Reported measurements

As measured, NH2SO3H (Pbca) is found to have a density of 2.12 g/cm³.
Al2SiO5 (kyanite, given as specific gravity) was studied experimentally, and its density equals 3.68 g/cm³.
As measured, Al2Se3 (α) is found to have a density of 3.91 g/cm³.
Zn(ClO4)2(H2O)6 was studied experimentally, and its density equals 2.252 g/cm³.
Dy2Cu(SO4)2(OH)4 (P21/c, calculated from X-ray cell) was studied experimentally, and its density equals 4.806 g/cm³.
SiO2 (low-temperature tridymite) was studied experimentally, and its density equals 2.31 g/cm³.
As measured, RbCaF3 (Pm-3m, cubic perovskite, 298 K) is found to have a density of 3.429 g/cm³.
Ba(BrO3)2(H2O) (291 K) was studied experimentally, and its density equals 3.99 g/cm³.